[experimental] Sr(Ca0.33Nb0.67)O3 (perovskite-type): density = 5.11 g/cm³
[experimental] MoCl2 (given as specific gravity): density = 3.71 g/cm³
[experimental] Sn (I41/amd, white tin (tetragonal), 293 K): density = 7.278 g/cm³
[experimental] Cu2CdSnSe4 (tetragonal, experimental density): density = 5.75 g/cm³
[experimental] SnO2 (cassiterite, synthetic): density = 7 g/cm³
[experimental] Al2O3 (α, single-crystal alumina abrasive grain): density = 3.98 g/cm³
[experimental] NaAl11O17 (Na-β-Al2O3, hexagonal): density = 3.25 g/cm³
[experimental] Ta (bc cubic, 293 K): density = 16.7 g/cm³
[experimental] BN (cubic, theoretical full density): density = 3.48 g/cm³
[experimental] PuI3 (Cmcm): density = 6.936 g/cm³
[experimental] CuNH4MoS4 (I-4, powder, tetragonal, X-ray density): density = 2.93 g/cm³
[experimental] Li3N: density = 1.3 g/cm³
[experimental] Al4Bi2O9 (Pbam): density = 6.12 g/cm³
[experimental] HBr(H2O)2 (P21/c, X-ray density, 83 K): density = 2.204 g/cm³
[experimental] SiO2 (tridymite, specific gravity of mineral): density = 2.28 g/cm³
[experimental] Al2O3 (ceramic, sintered, typical engineering grade): density = 4 g/cm³
[experimental] SiO2 (quartz, natural mineral, specific gravity): density = 2.65 g/cm³
[experimental] Zn4Be3Si3O12S (P-43n, genthelvite, measured specific gravity): density = 3.62 g/cm³
[experimental] V (Im-3m, bcc): density = 6.15 g/cm³
[experimental] SiO2 (amorphous, film, UV photo-oxidized Si, 222 nm irradiation): density = 2.27 g/cm³
[experimental] CaSO4(H2O)0.5 (β-hemihydrate, metastable, annealed 3 days): density = 2.637 g/cm³
[experimental] PbZn(VO4)(OH) (descloizite): density = 6 g/cm³
[experimental] BaCO3 (Pnma, witherite): density = 4.31 g/cm³
[experimental] Mg3(PO4)2(H2O)8 (bobierrite, synthetic): density = 2.195 g/cm³